Experiments find that GaP (3e+16 carriers per cm³, acceptor, thermal, compensating donors 1.8e16 cm-3, for C) has a defect level above the valence band of 47.3 meV.

Experiment gives Al0.15Ga0.85As (film, Fe-related hole trap, apparent activation energy, LPE, for Fe) a defect level above the valence band of 580 meV.

Experiment gives GaP (shallow acceptor, for Cd) a defect level above the valence band of 102.5 meV.

Experiment gives CuInS2 (film, acceptor, p-type film, for Cu vacancy) a defect level above the valence band of 70 meV.

Experiments find that GaP (deep acceptor, Cr3+ (d3), for Cr) has a defect level above the valence band of 1125 meV.

Experiment gives Ge (acceptor, substitutional site, for Mn) a defect level above the valence band of 160 meV.

Experiments find that SiC (6H, acceptor, for Ga) has a defect level above the valence band of 300 meV.

Experiments find that InP (acceptor, P site, for Ge, 2 K) has a defect level above the valence band of 210 meV.

Experiments find that AlN (acceptor, activation energy, for Mg) has a defect level above the valence band of 630 meV.

Experiment gives GaN (film, acceptor, Mg+P co-implanted, annealed at 1100 C, for Mg) a defect level above the valence band of 171 meV.

Experiments find that Si (acceptor, substitutional, at liquid-helium temperature, for In) has a defect level above the valence band of 155 meV.

Experiment gives Ge (acceptor, ionization energy, for Zn-H complex) a defect level above the valence band of 12.53 meV.